Measured properties

In the laboratory, MnUO4 (Imma, U-O(2), longer U-O, for U-O, 298 K) shows a bond length of 2.19 Å.

According to lab measurements, Hf3Ni2Si3 (Cmcm, orthorhombic, for Ni-Si) has a bond length of 2.27 Å.

According to lab measurements, P (Cmce, black, for P-P) has a bond length of 2.22 Å.

According to lab measurements, ErBrH0.70 (R-3m, ZrCl type, for Er-Br) has a bond length of 2.862 Å.

According to lab measurements, Cu3VS4 (sulvanite, four equal bonds, for Cu-S) has a bond length of 2.3 Å.

In the laboratory, Mn2Sb (P4/nmm, Cu2Sb type, Mn(I)-Mn(II) shortest distance, for Mn-Mn) shows a bond length of 2.81 Å.

According to lab measurements, RbSc0.79Br3 (P63/mmc, CsNiCl3 type, for Sc-Sc) has a bond length of 3.1656 Å.

In the laboratory, BN (P63mc, wurtzite, for B-N) shows a bond length of 1.565 Å.